For caesium antimony chloride, the forbidden gap is about 3.0 eV.

The forbidden gap in nickelous chloride amounts to about 4.7 eV.